Measured properties

ZnS (vacuum cleaved, with In, 300 K) by measurement -> Schottky barrier for electrons 1.5 eV